LiTiS2 by measurement -> unit cell a = 3.455 Å, c = 6.195 Å
Ce (P63/mmc, dhcp (ABAC), low-temperature phase, below -23 C on cooling) by measurement -> unit cell a = 3.68 Å, c = 11.92 Å
Pb3SeO5 (orthorhombic) by measurement -> unit cell b = 10.715 Å
LaNi4.5Al0.5 (after hydrogenation-dehydrogenation cycling) by measurement -> unit cell a = 5.029 Å, c = 4.002 Å
Eu0.4Gd0.6FeO3 (orthorhombic, 298 K) by measurement -> unit cell a = 5.363 Å, b = 5.601 Å, c = 7.673 Å
Mn0.54Ga0.46 (P4/mmm, film, L1_0, on Cr (001)) by measurement -> unit cell a = 3.9 Å, c = 3.6 Å
Be3P2 (I41/acd, tetragonal) by measurement -> unit cell a = 10.22 Å, c = 20.39 Å
GdSF (P4/nmm, PbFCl type) by measurement -> unit cell c = 6.81 Å
KCl (Fm-3m, B1) by measurement -> unit cell a = 6.292 Å
Mn2P (C22) by measurement -> unit cell a = 6.09 Å, c = 3.46 Å
Ba2CaNiAl2F14 (BaMnGaF7 type) by measurement -> unit cell a = 13.623 Å, b = 5.216 Å, c = 14.654 Å
Mn (film, body-centered tetragonal, epitaxially strained on Fe(001)) by measurement -> unit cell c = 3.23 Å
SnNSm3 (Pm-3m, cubic antiperovskite) by measurement -> unit cell a = 4.883 Å
Au0.05Hg0.95Mn (Pm-3m, CsCl type, 298 K) by measurement -> unit cell a = 3.3 Å
Sr (Im-3m, γ, bcc) by measurement -> unit cell a = 4.85 Å
Ni5P2 (P-3) by measurement -> unit cell a = 13.22 Å, c = 24.622 Å
NiTe (P63/mmc, NiAs type) by measurement -> unit cell a = 3.96 Å, c = 5.35 Å
V40Fe8Ti28.4Cr23.6 (Im-3m, bcc) by measurement -> unit cell a = 3.034 Å
Ta (body-centered cubic, 293 K) by measurement -> unit cell a = 3.303 Å
Si (Fd-3m, diamond, at 1 atm, float-zone, dislocation-free, 298 K) by measurement -> unit cell a = 5.431 Å
Ba3SnO (Pm-3m, antiperovskite) by measurement -> unit cell a = 5.448 Å
Fe2CrO4 (Fd-3m, cubic spinel, 298 K) by measurement -> unit cell a = 8.396 Å
NaZn4(SO4)(OH)6Cl(H2O)6 (gordaite) by measurement -> unit cell a = 8.353 Å, c = 13.087 Å
Cu0.3Zn0.7MgTiO4 (Fd-3m, powder, spinel) by measurement -> unit cell a = 8.437 Å
CuSO4 (chalcocyanite) by measurement -> unit cell a = 8.39 Å, b = 6.69 Å, c = 4.83 Å
TiN (cubic) by measurement -> unit cell a = 4.2 Å
Cd6Ca (1/1 cubic approximant) by measurement -> unit cell a = 15.68 Å
U (α, 298 K) by measurement -> unit cell a = 2.854 Å, b = 5.869 Å, c = 4.955 Å
K2O(Al2O3)11 (β-alumina) by measurement -> unit cell a = 5.596 Å, c = 22.729 Å
AmO2 by measurement -> unit cell a = 5.389 Å
YBa2Cu4O8 (Y-124) by measurement -> unit cell a = 3.838 Å, b = 3.868 Å, c = 27.2 Å
Tb2O1.9F0.1Bi (I4/mmm, polycrystal, ThCr2Si2 type, nominal F content, impurity phases present) by measurement -> unit cell a = 3.9 Å, c = 13.312 Å